Reported measurements

formula, source, thermal conductivity [W/(cm K)]
"MgAl2O4 (spinel, natural ruby spinel, Cr and Fe impurities, 199.76 K)", measured, 0.38
"MgO (ceramic, 99.5% pure, 98% dense, recommended values, 1000 K)", measured, 0.097